Experimental results

Task: give the experimental result for In2Te3 (β, disordered cubic).
Answer: unit cell a = 6.16 Å